Experimental results

According to lab measurements, Si (Fd-3m, diamond, 300 K) has a heat capacity of 19.6 J/(mol K).
According to lab measurements, ThO2 (323 K) has a heat capacity of 64.11 J/(mol K).
According to lab measurements, ZnAl2O4 (Fd-3m, spinel) has a heat capacity of 124 J/(mol K).
In the laboratory, Se (gray, 298 K) shows a heat capacity of 25.4 J/(mol K).
In the laboratory, KHSO4 (mean over the temperature range, 292 to 324 K) shows a heat capacity of 139 J/(mol K).
According to lab measurements, ZnS has a heat capacity of 45.6 J/(mol K).
In the laboratory, ZnFe2O4 (Fd-3m, spinel, 298.16 K) shows a heat capacity of 138 J/(mol K).
In the laboratory, MgO (periclase) shows a heat capacity of 37.26 J/(mol K).
In the laboratory, Sn (powder, relative to water = 1, a few degrees above 0 C) shows a heat capacity of 25.5 J/(mol K).
In the laboratory, K2U2O7 (extrapolated from fit to higher-temperature enthalpy increments, 298.15 K) shows a heat capacity of 229 J/(mol K).
According to lab measurements, B4C (rhombohedral) has a heat capacity of 51 J/(mol K).
In the laboratory, GaAs (F-43m, zincblende, 300 K) shows a heat capacity of 49.2 J/(mol K).
According to lab measurements, NH4Br (Pm-3m, CsCl type, 298 K) has a heat capacity of 96 J/(mol K).
According to lab measurements, CaI2 (298 K) has a heat capacity of 77.16 J/(mol K).
In the laboratory, RbBO2 (298 K) shows a heat capacity of 74.1 J/(mol K).
In the laboratory, MgO (298.15 K) shows a heat capacity of 37.237 J/(mol K).